{"formula": "NaClO(H2O)5", "source": "lab-measured", "melting point [°C]": 25}
{"formula": "AsS (realgar)", "source": "lab-measured", "melting point [°C]": 310}
{"formula": "P2O5", "source": "lab-measured", "melting point [°C]": 572}
{"formula": "SmBr3 (orthorhombic)", "source": "lab-measured", "melting point [°C]": 640}
{"formula": "CsCl0.4Br0.6", "source": "lab-measured", "melting point [°C]": 614}
{"formula": "Na2Si2O5 (α, high-temperature orthorhombic)", "source": "lab-measured", "melting point [°C]": 874}
{"formula": "Ti3O5 (monoclinic)", "source": "lab-measured", "melting point [°C]": 1780}
{"formula": "Ge3SnSe6Te (incongruent)", "source": "lab-measured", "melting point [°C]": 500}
{"formula": "SiF2(NCO)2", "source": "lab-measured", "melting point [°C]": -75}
{"formula": "Te3F14O2 (freezing point)", "source": "lab-measured", "melting point [°C]": -27}
{"formula": "Sm2PbSe4 (congruent)", "source": "lab-measured", "melting point [°C]": 1200}
{"formula": "Sn (β, bct)", "source": "lab-measured", "melting point [°C]": 232}
{"formula": "Li2MnCl4 (congruent)", "source": "lab-measured", "melting point [°C]": 553}
{"formula": "CdS (under 3.8 atm vapour pressure)", "source": "lab-measured", "melting point [°C]": 1480}
{"formula": "KAlSiO4 (orthorhombic)", "source": "lab-measured", "melting point [°C]": 1800}
{"formula": "Pt0.552Rh0.448 (solidus)", "source": "lab-measured", "melting point [°C]": 1930}
{"formula": "Rb3V2Cl9", "source": "lab-measured", "melting point [°C]": 688}
{"formula": "NbSi2 (P6222, C40)", "source": "lab-measured", "melting point [°C]": 1920}
{"formula": "S2O5Cl2", "source": "lab-measured", "melting point [°C]": -38}
{"formula": "Nd (cubic)", "source": "lab-measured", "melting point [°C]": 1020}
{"formula": "La2In (incongruent, peritectic)", "source": "lab-measured", "melting point [°C]": 955}
{"formula": "K2SeO3", "source": "lab-measured", "melting point [°C]": 875}
{"formula": "Cs3ScCl6", "source": "lab-measured", "melting point [°C]": 878}
{"formula": "P4O10 (triple point, 456 Torr)", "source": "lab-measured", "melting point [°C]": 569}